Measurements on GaN (P63mc, film, wurtzite, E1, Mg-doped, on sapphire) yield a zone-centre TO phonon of 560 cm⁻¹.
Measurements on Al0.14Ga0.86As (AlAs-like mode) yield a zone-centre TO phonon of 358.8 cm⁻¹.
By experiment, one obtains for GaP (F-43m, zincblende, 20 K) a zone-centre TO phonon of 366 cm⁻¹.
By experiment, one obtains for C (film, diamond, polycrystalline CVD film) a zone-centre TO phonon of 1332 cm⁻¹.
Measurements on LiF (Fm-3m, rock-salt) yield a zone-centre TO phonon of 308 cm⁻¹.
Measurements on RbBr (Fm-3m, rock salt) yield a zone-centre TO phonon of 88.02 cm⁻¹.
Measurements on GaN (P63mc, film, wurtzite, A1, zero-pressure value of linear fit) yield a zone-centre TO phonon of 531.7 cm⁻¹.
By experiment, one obtains for InP (cubic, 298 K) a zone-centre TO phonon of 303.3 cm⁻¹.
Measurements on Si (reference peak used for calibration) yield a zone-centre TO phonon of 520 cm⁻¹.
By experiment, one obtains for ZnO (P63mc, wurtzite, A1, 298 K) a zone-centre TO phonon of 375 cm⁻¹.
Measurements on AlN (P63mc, wurtzite, A1) yield a zone-centre TO phonon of 611 cm⁻¹.
By experiment, one obtains for Si (Fd-3m, diamond, top of optical band) a zone-centre TO phonon of 517 cm⁻¹.
By experiment, one obtains for ZnSe (300 K) a zone-centre TO phonon of 203 cm⁻¹.
By experiment, one obtains for AlN (P63mc, film, wurtzite, E1, sputtered film with residual stress) a zone-centre TO phonon of 667 cm⁻¹.
By experiment, one obtains for GaN (P63mc, wurtzite, E1 (E perpendicular to c)) a zone-centre TO phonon of 560 cm⁻¹.
Measurements on GaSb (F-43m, zincblende, 4 K) yield a zone-centre TO phonon of 231 cm⁻¹.
Measurements on ZnS yield a zone-centre TO phonon of 279 cm⁻¹.
By experiment, one obtains for KCl a zone-centre TO phonon of 146 cm⁻¹.
By experiment, one obtains for Cd0.8Zn0.2Te (ZnTe-like mode, 300 K) a zone-centre TO phonon of 171.73 cm⁻¹.
Measurements on Sn (Fd-3m, α, bulk sample) yield a zone-centre TO phonon of 196.7 cm⁻¹.
By experiment, one obtains for AlSb (F-43m, zincblende) a zone-centre TO phonon of 319 cm⁻¹.
By experiment, one obtains for MgO (1900 K) a zone-centre TO phonon of 356 cm⁻¹.
By experiment, one obtains for Si (diamond, zero-pressure value from quadratic fit) a zone-centre TO phonon of 519.5 cm⁻¹.
Measurements on AlN (P63mc, wurtzite, E1) yield a zone-centre TO phonon of 673 cm⁻¹.